Experimental results

composition, source, Schottky barrier for electrons [eV]
"Al0.4Ga0.6N (approximate, with Au)", experimental, 2
"SiC (P63mc, 6H, n-type, as-deposited contact, with Co)", experimental, 0.79
"GaP (chemically prepared surface, with Ag, 298 K)", experimental, 1.2
"InP (vacuum cleaved, with Au, 300 K)", experimental, 0.52
"GaSb (n-type, highest reported value, with Cu, 300 K)", experimental, 0.47
"GaAs (film, 1e+16 carriers per cm³, n-type epilayer, effective barrier without image-force correction, Pt electron-beam deposited at 10 A/s unshielded from stray electrons, ideality factor 1.05, with Pt, 298 K)", experimental, 0.97
"Si ((001) face, n-type, extrapolated to ideality factor 1, joint fit to many diodes at 300 K and one at varied temperature, with Au)", experimental, 0.83
"Ga2O3 ((010) face, β, with Pt, 300 K)", experimental, 1.59
"GaAs ((100) face, n-type, S at interface, with Al)", experimental, 0.52
"GaN (chemically cleaned, air-exposed surface, with Pd)", experimental, 0.94
"GaAs (n-type; average where reported values spread, with Pd, 300 K)", experimental, 0.93
"SiC (P63mc, 4H, Si-face, hydrogen-terminated before metallization, with Au)", experimental, 1.81